Measured properties

| composition | elastic constant C11 [GPa], lab-measured |
|---|---|
| K | 4.1 |
| TiO2 | 270 |
| Au (Fm-3m, fcc) | 192 |
| PbS (300 K) | 127 |
| NaCl (450 K) | 44 |
| CsBr (573 K) | 27 |
| Ti | 176 |
| KCl (295 K) | 41 |